## SrLaOH(CO3)2(H2O) (at 589 nm, least principal value)
Lab-measured results
refractive index: 1.64

## MnWO4 (at 589 nm, huebnerite, greatest principal value)
Lab-measured results
refractive index: 2.32

## C (diamond, yellow light)
Lab-measured results
refractive index: 2.4172

## LiSiLaO4 (at 589 nm, along c)
Lab-measured results
refractive index: 1.843

## Ta2O5 (film, at 633 nm, dual ion beam sputtered)
Lab-measured results
refractive index: 2.0266

## CaU6O19(H2O)11 (at 589 nm, becquerelite, greatest principal value)
Lab-measured results
refractive index: 1.83

## SiO2 (at 434 nm, α-quartz, along c)
Lab-measured results
refractive index: 1.5634

## Mg1.32Fe0.68SiO4 (Pnma, at 589 nm, olivine, greatest principal value)
Lab-measured results
refractive index: 1.743

## Mg2(UO2)(CO3)3(H2O)18 (P21/c, at 589 nm, bayleyite, synthetic, middle principal value)
Lab-measured results
refractive index: 1.498

## CdS (at 1058.2 nm, in the basal plane)
Lab-measured results
refractive index: 2.327

## K0.778Na0.222AlSi3O8 (at 589 nm, sanidine, least principal value)
Lab-measured results
refractive index: 1.5202

## (Pt(NH3)4)(Pt(NO2)2Br2) (isomer with NO2 trans to Br, greatest principal value)
Lab-measured results
refractive index: 1.813

## (NH4)2FeCl5(H2O) (at 589 nm, single value)
Lab-measured results
refractive index: 1.78

## NaI (at 415 nm, Tl-activated)
Lab-measured results
refractive index: 1.85

## YVO4 (at 1064 nm, doped with 1 at.% Nd, along c, 298 K)
Lab-measured results
refractive index: 2.168

## Zn2GeO4 (at 589 nm, hexagonal, along c)
Lab-measured results
refractive index: 1.802